composition & method & heat capacity [J/(mol K)] \\
\hline
ThCl4 (298 K) & experiment & 120.3 \\
Tl (mean over 0-100 C, 273 to 373 K) & experiment & 26.6 \\